When Al2O3 (film, plasma-grown film, probably partly sputtered) is measured, the breakdown field is 8 MV/cm.

Researchers measured SiO2 (amorphous, film, high-quality native oxide, approximate) and found that its breakdown field is 10 MV/cm.

Researchers measured SiO2 (amorphous, film, oxidised deposited Si film on SiC, N2 annealed at 1600 C, hard breakdown) and found that its breakdown field is 9.8 MV/cm.

Researchers measured SiO2 (amorphous, film, LPCVD from TEOS + O2 at 700 C) and found that its breakdown field is 10 MV/cm.

When Ta2O5 (film, anodized film, 1 um thick) is measured, the breakdown field is 6 MV/cm.

When RbI (along [100], 298 K) is measured, the breakdown field is 0.49 MV/cm.

Researchers measured Al2O3 (ceramic) and found that its breakdown field is 0.15 MV/cm.

When (Ga2O3)0.8(Gd2O3)0.2 (amorphous, film, about 200 Å thick, on GaAs) is measured, the breakdown field is 2.5 MV/cm.

Researchers measured BeO (ceramic) and found that its breakdown field is 0.2 MV/cm.

When SiC (4H, along c) is measured, the breakdown field is 2.2 MV/cm.

When Ta2O5 (amorphous, film, film described as porous) is measured, the breakdown field is 6 MV/cm.

Researchers measured SiO2 (amorphous) and found that its breakdown field is 0.32 MV/cm.